copper aluminum ditelluride (CuAlTe2)
Bandgap: 2.06 eV

cesium bismuth telluride (CsBi4Te6)
Bandgap: 0.1 eV